Laboratory data

Experiments find that Er0.95Dy0.05 (transition to conical ferromagnetic structure) has a Curie temperature of 24 K.
Experiments find that LaCo13 (Fm-3c, NaZn13 type) has a Curie temperature of 1290 K.